Values from experiment

Si (n-type, amorphous alloy contact, as-sputtered, with Mo58Ni42) was studied experimentally, and its Schottky barrier for electrons equals 0.68 eV.
As measured, GaAs (with Al) is found to have a Schottky barrier for electrons of 0.74 eV.
CdS (n-type, highest reported value, with Cu, 300 K) was studied experimentally, and its Schottky barrier for electrons equals 0.5 eV.
As measured, SiC (F-43m, 3C, n-type, as-deposited contact, with Pt) is found to have a Schottky barrier for electrons of 0.95 eV.
As measured, Si (n-type, chemically treated surface, with W) is found to have a Schottky barrier for electrons of 0.67 eV.
As measured, ZnO ((000-1) face, remote oxygen plasma, room-temperature re-exposure, ideality factor 1.03, with Au) is found to have a Schottky barrier for electrons of 0.6 eV.
As measured, AlAs (n-type, with Au) is found to have a Schottky barrier for electrons of 1.4 eV.
MoS2 (five layers thick, back-gated transistor contact, with Au) was studied experimentally, and its Schottky barrier for electrons equals 0.3 eV.